By experiment, one obtains for Fe (bcc, 298 K) a heat capacity of 25 J/(mol K).
Measurements on Zn (average specific heat) yield a heat capacity of 26 J/(mol K).
By experiment, one obtains for PuTe (298 K) a heat capacity of 73 J/(mol K).
Measurements on As2S3 (orpiment, 298 K) yield a heat capacity of 116 J/(mol K).
By experiment, one obtains for Sn (white, tetragonal, 298 K) a heat capacity of 27 J/(mol K).
By experiment, one obtains for S (orthorhombic α, 298 K) a heat capacity of 23 J/(mol K).
By experiment, one obtains for ZrN (300 K) a heat capacity of 41 J/(mol K).
Measurements on InAs (298 K) yield a heat capacity of 48 J/(mol K).
By experiment, one obtains for Dy (298 K) a heat capacity of 27 J/(mol K).
Measurements on Ca2Al2SiO7 (P-421m, gehlenite, 296.23 K) yield a heat capacity of 205 J/(mol K).
Measurements on MoO3 (298.15 K) yield a heat capacity of 74 J/(mol K).
By experiment, one obtains for Be (polycrystal, commercial purity, 98-99% Be, consolidated powder, 293 K) a heat capacity of 17 J/(mol K).
By experiment, one obtains for HgO (red, 298 K) a heat capacity of 44 J/(mol K).
Measurements on TiBr4 (298.15 K) yield a heat capacity of 133 J/(mol K).
Measurements on Ir (mean over range, 273 to 373 K) yield a heat capacity of 25 J/(mol K).
By experiment, one obtains for WO3 (298 K) a heat capacity of 74 J/(mol K).
By experiment, one obtains for Eu (bcc) a heat capacity of 28 J/(mol K).
By experiment, one obtains for NH4Cl (solid, 298.15 K) a heat capacity of 85 J/(mol K).
Measurements on P (Regnault 1840s value) yield a heat capacity of 24 J/(mol K).
By experiment, one obtains for Rb (Im-3m, bcc, 298 K) a heat capacity of 30 J/(mol K).
By experiment, one obtains for Er (P63/mmc, hcp, 298 K) a heat capacity of 28 J/(mol K).
By experiment, one obtains for Al (mean over 17 to 100 C, 290 to 373 K) a heat capacity of 24 J/(mol K).
By experiment, one obtains for SiO1.38C0.32 (amorphous, polymer-derived, pyrolysed at 1100 C, 0.3% open porosity, 0.27% free carbon, 323 K) a heat capacity of 43 J/(mol K).
Measurements on CsOH (298 K) yield a heat capacity of 70 J/(mol K).